| Crystal | Band gap (eV) |
|---|---|
| CuFeS2 | 0.53 |
| NbS2Cl2 | 1.89 |
| V0.3333TiS2 | 0 |
| Hg3S2Cl2 | 2.56 |